Experimental results

- LiI: heat of fusion (lab-measured) 15 kJ/mol